Zinc silicon diarsenide (ZnSiAs2) exhibits a bandgap of 1.7 eV. Ge0.8Si0.2 exhibits a bandgap of 0.86 eV.